According to lab measurements, CaO (oxygen pressure 1.3e-4 atm, for Ca, 1273 to 1673 K) has an activation energy of diffusion of 1.5 eV.
According to lab measurements, Si (transient-enhanced diffusion after ion implantation, for P) has an activation energy of diffusion of 2.2 eV.
According to lab measurements, Ge (for Ge) has an activation energy of diffusion of 3 eV.
According to lab measurements, Cu (for Zn) has an activation energy of diffusion of 2 eV.
According to lab measurements, SiC (P63mc, 6H, for B, 2073 to 2523 K) has an activation energy of diffusion of 5.6 eV.
According to lab measurements, Ni (bulk diffusion, for C) has an activation energy of diffusion of 1.7 eV.
According to lab measurements, Si (intrinsic diffusion, low doping, for As) has an activation energy of diffusion of 4.1 eV.
According to lab measurements, Si (low doping concentration, for Sb) has an activation energy of diffusion of 4.2 eV.
According to lab measurements, Si (intrinsic, inert ambient, for Sb) has an activation energy of diffusion of 3.6 eV.
In the laboratory, InP (for P) shows an activation energy of diffusion of 5.7 eV.
According to lab measurements, Y2O3 (ceramic, in air, for O, 1273 to 1773 K) has an activation energy of diffusion of 2.5 eV.
In the laboratory, Si (substitutional mechanism, for P) shows an activation energy of diffusion of 3.7 eV.
In the laboratory, Ge (for Ni, 943 to 1173 K) shows an activation energy of diffusion of 0.9 eV.
In the laboratory, ZnS (for Cu, 523 to 1473 K) shows an activation energy of diffusion of 0.64 eV.